BaRu4Sb12 has a bandgap of 0 eV. It is a metal. CdSb has a bandgap of about 0.45 eV.